Reported measurements

Na2SO4 | lab-measured | density 2.664 g/cm³
Ca3Fe2Si3O12 (Ia-3d, andradite garnet, from unit cell) | lab-measured | density 3.85 g/cm³